Measured properties

compound	refractive index (experimental)
VOSO4(H2O)5 (at 589 nm, minasragrite, greatest principal value)	1.542
Se (at 1060 nm, trigonal, least principal value)	2.79
RbBr (Fm-3m, at 486 nm, rock-salt)	1.5646
NaCl (at 488 nm)	1.553